Experimental results

NdRhIn5 (tetragonal, for Nd, along [100]) by measurement -> effective paramagnetic moment 3.54 μB
HoBa2Cu3O7 (orthorhombic YBa2Cu3O7 type, as prepared, oxygen content 7-y, for Ho) by measurement -> effective paramagnetic moment 10.48 μB
HoBa2Cu3O7 (oxygen deficiency delta unspecified; Curie-Weiss fit, for Ho) by measurement -> effective paramagnetic moment 10.88 μB
XeMnF10 (for Mn, 4 to 294 K) by measurement -> effective paramagnetic moment 3.89 μB
VCl2 (for V, 14 to 300 K) by measurement -> effective paramagnetic moment 4.15 μB
FeSO4(H2O)7 (for Fe) by measurement -> effective paramagnetic moment 5.22 μB
Zr40Cu57Fe3 (amorphous, melt-quenched foil, host susceptibility subtracted, for Fe) by measurement -> effective paramagnetic moment 0.8 μB
NaPdZr2F11 (P-1, triclinic, for Pd) by measurement -> effective paramagnetic moment 2.88 μB